Reported measurements

Q: What linear thermal expansion coefficient has been measured for ZrB2 (along a)?
A: 6.9 10⁻⁶/K.